formula & method & unit cell \\
\hline
La1.54Sr0.46Ga3O7.27 (P-421m, tetragonal) & experiment & a = 8.056 Å, c = 5.333 Å \\